By experiment, one obtains for Cu2GeS3 (diamond type) a microindentation hardness of 607 kgf/mm².